Values from experiment

Sr2SnS4 (relative to BaSnO3 source at room temperature, for Sn, 77 K) by measurement -> isomer shift 1.21 mm/s